Values from experiment

Task: give the experimental result for Ti (polycrystal, commercially pure, 298 K).
Answer: resistivity 55 μΩ cm

Q: What resistivity has been measured for Co (293 K)?
A: 6.3 μΩ cm.

Task: give the experimental result for U (273 K).
Answer: resistivity 30.6 μΩ cm

Task: give the experimental result for Dy (P63/mmc, hcp, 298 K).
Answer: resistivity 92.6 μΩ cm

Task: give the experimental result for Au (approximate, 293 K).
Answer: resistivity 2.4 μΩ cm

Q: What resistivity has been measured for TiB2 (ceramic, conductivity, hot-pressed, 97.5% dense)?
A: 15.2 μΩ cm.

Q: What resistivity has been measured for Cu (wrought metal, 293 K)?
A: 1.67 μΩ cm.

Q: What resistivity has been measured for K (bcc, 273 K)?
A: 6.1 μΩ cm.